Reported measurements

P4S7 (α) | lab-measured | monoclinic angle β 92.73 °
Fe2Al9Si4O22(OH)2 (staurolite, monoclinic) | lab-measured | monoclinic angle β 90 °
WO3 (monoclinic) | lab-measured | monoclinic angle β 90.91 °
CuFe2(PO4)2(OH)2 (hentschelite) | lab-measured | monoclinic angle β 117.68 °
Na1.28Ca4.18Mg0.18Al10.30Si25.71O72(H2O)34 (stilbite) | lab-measured | monoclinic angle β 128 °
Pr3Ge2S8I (monoclinic) | lab-measured | monoclinic angle β 98.453 °
HfS3 (ZrSe3 type) | lab-measured | monoclinic angle β 97.38 °
Cs6Sn2Te6 (monoclinic, 223 K) | lab-measured | monoclinic angle β 96.73 °
CaCO3(H2O)6 (ikaite) | lab-measured | monoclinic angle β 110.2 °
Ca3Al6Si18O48(H2O)16 (epistilbite) | lab-measured | monoclinic angle β 124 °
NaSb (monoclinic) | lab-measured | monoclinic angle β 117.7 °
CoK2P4O12(H2O)5 | lab-measured | monoclinic angle β 92.17 °
Ni3(AsO4)2(H2O)8 (annabergite) | lab-measured | monoclinic angle β 104.75 °
Sc2(MoO4)3 (powder, monoclinic, low-temperature phase, below 178 K) | lab-measured | monoclinic angle β 125.4 °
K3Fe(CN)6 (monoclinic) | lab-measured | monoclinic angle β 90.11 °
Sc2Si2O7 (thortveitite) | lab-measured | monoclinic angle β 102.72 °